compound, source, refractive index
"CaWO4 (I41/a, in the basal plane)", measured, 1.918